Experimental results

composition, source, linear thermal expansion coefficient [10⁻⁶/K]
"Be2C (antifluorite, 311 to 1255 K)", measured, 11
"LaSrGaO4 (I4/mmm, K2NiF4 type)", measured, 10
Zn (sheet), measured, 26
NaPO3 (amorphous), measured, 22
HfO2 (811 to 1366 K), measured, 6.8
"ZrV2O7 (Pa-3, ceramic, cubic, minor ZrO2 impurity, range spans superstructure transitions, 300 to 400 K)", measured, 46
CsI (undoped), measured, 49
"BeO (ceramic, porosity 0-5%, 293 to 1255 K)", measured, 8.8
Re (2000 K), measured, 8.8
"CdF2 (Fm-3m, fluorite)", measured, 19
"CaMgSi2O6 (C2/c, diopside, along a*)", measured, 7.7
"ZrO2 (monoclinic, along a, 777 K)", measured, 7.5